Mo0.5Tc0.5
Band-gap energy: 0 eV

Ba2Mo15Se19
Band-gap energy: 0 eV

Mo3Pt
Band-gap energy: 0 eV

MoGe2
Band-gap energy: 0 eV